Values from experiment

Task: give the experimental result for (NH4)2FeCl5(H2O) (orthorhombic).
Answer: unit cell a = 13.68 Å, b = 9.88 Å, c = 7.02 Å

Task: give the experimental result for Tl4CrI6 (P4/mnc, powder, α, 77 K).
Answer: unit cell a = 9.013 Å

Task: give the experimental result for Pd0.8Ti0.2 (Pm-3m, γ, ordered L1_2).
Answer: unit cell a = 3.885 Å

Task: give the experimental result for InAlMnO4 (R-3m, (1,1)-type).
Answer: unit cell a = 3.319 Å

Task: give the experimental result for Pr0.66Er2.34Ge1.28S7 (hexagonal).
Answer: unit cell a = 9.728 Å, c = 5.846 Å

Q: What unit cell has been measured for Fe3Se4 (Cr3S4 type, body-centred I2/m cell)?
A: a = 6.17 Å, b = 3.54 Å, c = 11.17 Å.

Task: give the experimental result for Ni(OH)2 (P-3m1, CdI2 type (C6)).
Answer: unit cell a = 3.11 Å, c = 4.61 Å

Q: What unit cell has been measured for PrFe10Mo2 (I4/mmm, ThMn12 type)?
A: a = 8.634 Å, c = 4.808 Å.

Q: What unit cell has been measured for LuFeMgO4 (R-3m, (1,1)-type)?
A: a = 3.428 Å.

Q: What unit cell has been measured for Na2CaAl4Si8O24(H2O)16 (Fd-3m, faujasite)?
A: a = 24.74 Å.

Task: give the experimental result for Mn11Ge8 (orthorhombic).
Answer: unit cell a = 13.22 Å, b = 15.83 Å, c = 5.09 Å

Q: What unit cell has been measured for YbCuAl (P-62m, ZrNiAl type)?
A: a = 6.926 Å, c = 3.986 Å.

Task: give the experimental result for RbGeH3 (Fm-3m, NaCl type).
Answer: unit cell a = 7.518 Å

Task: give the experimental result for BaCuO2.5 (powder, orthorhombic cell).
Answer: unit cell a = 7.4 Å, b = 4.23 Å, c = 11.4 Å

Q: What unit cell has been measured for CdS (cubic)?
A: a = 5.83 Å.

Task: give the experimental result for Ca0.4Ba0.6Fe11.7La0.3O19 (P63/mmc, ceramic, magnetoplumbite).
Answer: unit cell a = 5.903 Å, c = 23.091 Å

Task: give the experimental result for Sr2GaMnO5 (brownmillerite, Icmm setting).
Answer: unit cell a = 5.489 Å, b = 16.226 Å, c = 5.354 Å

Q: What unit cell has been measured for MnP4 (triclinic 2-layer (2L), 298 K)?
A: b = 5.106 Å.

Q: What unit cell has been measured for NbBO4 (I41/amd, zircon type)?
A: a = 6.214 Å, c = 5.476 Å.

Task: give the experimental result for PbYb0.5Nb0.5O3 (Pm-3m, cubic perovskite).
Answer: unit cell a = 4.16 Å

Task: give the experimental result for MgHg2 (I4/mmm, MoSi2 type).
Answer: unit cell a = 3.84 Å

Q: What unit cell has been measured for Sm (R-3m, α, 293 K)?
A: a = 3.626 Å, c = 26.222 Å.

Task: give the experimental result for EuGaO3 (orthorhombic perovskite, Pbnm).
Answer: unit cell a = 5.351 Å, b = 5.528 Å, c = 7.628 Å

Task: give the experimental result for RhSb2.
Answer: unit cell b = 6.52 Å